Reported measurements

- La2O3: melting point (measured) 2307 °C